| composition | unit cell, measured |
|---|---|
| ErNiGa (TiNiSi type) | a = 6.771 Å, b = 4.254 Å, c = 7.307 Å |
| Gd6Ga3.33S14 (Ce6Al3.33S14 type) | a = 9.72 Å, c = 6.08 Å |
| Cs2NaInF6 (Fm-3m, powder, K2NaCrF6 type) | a = 8.905 Å |
| Ba2YCu3O6 (P4/mmm, powder, tetragonal) | a = 3.857 Å, c = 11.819 Å |
| Ir0.767W0.233 (β, hcp, Ir-rich limit of homogeneity range) | a = 2.736 Å |
| YbY2Se4 (α, rhombohedral CaHo2Se4 type) | a = 4.12 Å, c = 20.4 Å |
| Mo5Si3 (tI32) | a = 9.62 Å |
| (UO2)2SiO4(H2O)2 (powder, soddyite) | a = 8.297 Å, b = 11.219 Å, c = 18.661 Å |
| Fe3Se4 (powder, monoclinic, pseudo NiAs type, 372 K) | a = 6.208 Å, b = 3.541 Å, c = 11.281 Å |
| Lu2Se3 (powder, pseudo-cubic subcell) | a = 5.62 Å |
| PuZn2 (Fd-3m, Cu2Mg type, Zn-rich) | a = 7.747 Å |
| SrCeO3 (orthorhombic perovskite type) | a = 5.986 Å, b = 8.531 Å, c = 6.125 Å |